Laboratory data

In0.53Ga0.47As (300 K) by measurement -> electron mass 0.043 m_e
ZnS (P63mc, wurtzite) by measurement -> electron mass 0.34 m_e
Ag2Te by measurement -> electron mass 0.08 m_e
GaAs (density-of-states and conductivity mass equal) by measurement -> electron mass 0.067 m_e
SiC (R3m, 15R, in the basal plane) by measurement -> electron mass 0.28 m_e
Cu2O by measurement -> electron mass 0.93 m_e
ZnS (α) by measurement -> electron mass 0.28 m_e
Ge (single averaged value, four minima) by measurement -> electron mass 0.22 m_e
InP (F-43m, zincblende, band edge) by measurement -> electron mass 0.081 m_e
GaN (P63mc, wurtzite, average mass) by measurement -> electron mass 0.236 m_e
GaN (α, Γ conduction band minimum) by measurement -> electron mass 0.21 m_e
Si (density-of-states, 300 K) by measurement -> electron mass 1.078 m_e
GaAs (from Zeeman splitting of shallow donor 1s-2p lines) by measurement -> electron mass 0.0665 m_e
ZnO (density-of-states) by measurement -> electron mass 0.28 m_e
AgBr (polaron mass, low temperature) by measurement -> electron mass 0.289 m_e
Bi2Te2.7Se0.3 (n-type, from galvanomagnetic measurements) by measurement -> electron mass 0.57 m_e
GaAs (band-edge mass, conduction band minimum, 1.5 to 4.2 K) by measurement -> electron mass 0.0665 m_e
InAs (cubic) by measurement -> electron mass 0.022 m_e
Si (Fd-3m, diamond, density-of-states) by measurement -> electron mass 0.36 m_e
CdSe by measurement -> electron mass 0.12 m_e
CdIn2Se4 (approximate, nearly independent of composition across the CdIn2Se4-CdIn2Te4 alloys) by measurement -> electron mass 0.15 m_e
ZnO (P63mc, wurtzite, polaron mass, 80 K) by measurement -> electron mass 0.3 m_e
GaAs (band edge, low temperature) by measurement -> electron mass 0.0665 m_e
SiC (P63mc, 4H, in the basal plane) by measurement -> electron mass 0.445 m_e
Ge (n-type, longitudinal) by measurement -> electron mass 1.64 m_e
InSb (band edge) by measurement -> electron mass 0.0139 m_e
ZnO (P63mc, wurtzite, band mass, high-frequency limit) by measurement -> electron mass 0.23 m_e
SnO2 (film, degenerate n-type, undoped, carrier density up to about 2e20 per cm3, isotropic parabolic band assumed, 298 K) by measurement -> electron mass 0.35 m_e
Cd2.7Zn0.3As2 (1.6e+18 carriers per cm³) by measurement -> electron mass 0.035 m_e
InP (F-43m, zincblende) by measurement -> electron mass 0.0795 m_e
GaP (transverse) by measurement -> electron mass 0.25 m_e
AlSb (F-43m, zincblende) by measurement -> electron mass 0.39 m_e